{"formula": "Fe (Im-3m, α, partial diffusion coefficient, for Ti, 1273 K)", "source": "measured", "diffusion coefficient [cm²/s]": 2.1e-10}
{"formula": "Pu (chemical diffusion, 0.01 at.% Mg, for Mg, 807 K)", "source": "measured", "diffusion coefficient [cm²/s]": 1.3e-09}
{"formula": "Si (for Si, 1667 K)", "source": "measured", "diffusion coefficient [cm²/s]": 2.3e-12}
{"formula": "TiO2 (P42/mnm, rutile, for O, in the basal plane, 1079 K)", "source": "measured", "diffusion coefficient [cm²/s]": 1.7e-15}
{"formula": "Fe (γ, for Fe, 1473 K)", "source": "measured", "diffusion coefficient [cm²/s]": 3.56e-11}
{"formula": "GaAs (fast interstitial diffusion, for Cu, 373 K)", "source": "measured", "diffusion coefficient [cm²/s]": 1.8e-09}
{"formula": "Cr2O3 (polycrystal, lattice diffusion in thermally grown oxide scale, pO2 = 10^4 Pa, for Cr, 1173 K)", "source": "measured", "diffusion coefficient [cm²/s]": 2e-17}
{"formula": "Fe (fcc, for Mn, 1273 K)", "source": "measured", "diffusion coefficient [cm²/s]": 1e-12}
{"formula": "Ge (control sample without ultrasound, for Sb, 873 K)", "source": "measured", "diffusion coefficient [cm²/s]": 3.9e-14}
{"formula": "Ni (unimplanted foil, from permeation time lag, for H, 303 K)", "source": "measured", "diffusion coefficient [cm²/s]": 3.8e-10}
{"formula": "Fe (α, for C, 1073 K)", "source": "measured", "diffusion coefficient [cm²/s]": 1.7e-06}
{"formula": "Ge (for Ag, 1073 K)", "source": "measured", "diffusion coefficient [cm²/s]": 9e-07}
{"formula": "Al (interdiffusion from Al-Mg eutectic, for Mg, 638 K)", "source": "measured", "diffusion coefficient [cm²/s]": 8.6e-12}
{"formula": "SiC (for Be, 1973 K)", "source": "measured", "diffusion coefficient [cm²/s]": 8e-10}
{"formula": "FeS (self-diffusion, at 1013.25 hPa sulphur vapour, for Fe, 943 K)", "source": "measured", "diffusion coefficient [cm²/s]": 1.6e-08}
{"formula": "SiO2 (amorphous, Infrasil fused silica, for Al, 1273 K)", "source": "measured", "diffusion coefficient [cm²/s]": 1.3e-13}
{"formula": "CaMoO4 (for Sr, 1223 K)", "source": "measured", "diffusion coefficient [cm²/s]": 1.7e-11}
{"formula": "Si (n-type, 8.6e19 cm-3 phosphorus, for Si, 1451 K)", "source": "measured", "diffusion coefficient [cm²/s]": 7.3e-14}
{"formula": "Si (for Ga, 1373 K)", "source": "measured", "diffusion coefficient [cm²/s]": 3.8e-13}
{"formula": "BaSO4 (freshly grown crystals in aqueous solution, short times after growth halted, for Sr, 298 K)", "source": "measured", "diffusion coefficient [cm²/s]": 2e-14}
{"formula": "Ag0.917Zn0.083 (for Zn, 1123 K)", "source": "measured", "diffusion coefficient [cm²/s]": 1.2e-08}
{"formula": "Cu0.131Ag0.34Au0.529 (fcc, main ternary interdiffusion coefficient, Au solvent-fixed frame, for Cu, 998 K)", "source": "measured", "diffusion coefficient [cm²/s]": 1e-10}
{"formula": "Cd0.23Hg0.77Te (individual chemical diffusion coefficient in CdTe/HgTe couple, Te excess, for Cd, 863 K)", "source": "measured", "diffusion coefficient [cm²/s]": 1.7e-10}
{"formula": "CoO (polycrystal, tracer diffusion, 90-95% dense, for Ga, 1783 K)", "source": "measured", "diffusion coefficient [cm²/s]": 7.9e-08}
{"formula": "Cr2O3 (film, bulk diffusion in oxide grown on Ni-Cr alloy, for Y, 1223 K)", "source": "measured", "diffusion coefficient [cm²/s]": 7.9e-18}
{"formula": "Al0.30Ga0.70As (Si as n-type dopant, for Si, 933 K)", "source": "measured", "diffusion coefficient [cm²/s]": 6e-15}
{"formula": "La0.80Sr0.20MnO3 (perovskite, tracer D*, pO2 1 atm, for O, 1073 K)", "source": "measured", "diffusion coefficient [cm²/s]": 4e-15}
{"formula": "La1.7Gd0.3Mo2O9 (β, oxygen tracer diffusion coefficient D*, for O, 1073 K)", "source": "measured", "diffusion coefficient [cm²/s]": 1.41e-06}
{"formula": "SiO2 (for H, 873 K)", "source": "measured", "diffusion coefficient [cm²/s]": 1.5e-06}
{"formula": "NiO (Ni1-xO at 0.85 of melting temperature, for O, 1896 K)", "source": "measured", "diffusion coefficient [cm²/s]": 7e-14}
{"formula": "Fe (Fm-3m, γ, partial diffusion coefficient, for Ti, 1273 K)", "source": "measured", "diffusion coefficient [cm²/s]": 7.2e-12}
{"formula": "NaAlSiO4 (nepheline, for Na, 890 K)", "source": "measured", "diffusion coefficient [cm²/s]": 4.5e-11}